Ca(UO2)2(PO4)2(H2O)8 (at 589 nm, least principal value) by measurement -> refractive index 1.555
Si (film, at 10000 nm, polycrystalline, P-implanted 6.0e14 cm-2, annealed, 298 K) by measurement -> refractive index 3.27
Rb2Mg(SO4)2(H2O)6 (at 656.3 nm, monoclinic Tutton's salt, least principal value) by measurement -> refractive index 1.465
Li2CO3 (at 589 nm, least principal value) by measurement -> refractive index 1.428
CsBr (at 589 nm, 8-coordinate polymorph) by measurement -> refractive index 1.698
CaCO3 (R-3c, at 547 nm, calcite, along c, 173 K) by measurement -> refractive index 1.487
Al2O3 (ruby, Cr-doped laser crystal, along c) by measurement -> refractive index 1.755
CaCO3 (Pnma, at 589 nm, aragonite, greatest principal value) by measurement -> refractive index 1.69
SrTiO3 (at 589 nm, cubic) by measurement -> refractive index 2.42
Al2SiO5 (P-1, at 589 nm, kyanite, middle principal value) by measurement -> refractive index 1.724
RbH2PO4 (at 600 nm, along c) by measurement -> refractive index 1.4784
(NH4)2SiF6 (at 589 nm, bararite, hexagonal, along c) by measurement -> refractive index 1.391